Experimental results

Ag0.33V2O5 (powder, 3d5/2, fitted component in mixture with V2O5, for Ag) | experimental | core-level binding energy 367.7 eV
WO3 (powder, 4f5/2, W6+ component, N,S co-doped, for W) | experimental | core-level binding energy 37.7 eV